Reported measurements

formula	unit cell (measured)
Ag3Hg (luanheite)	a = 6.61 Å, c = 10.98 Å
MnO (Fm-3m, rock salt, 117 K)	a = 4.43 Å